Measured properties

ZnS (film, electrodeposited layers) by measurement -> band gap 3.8 eV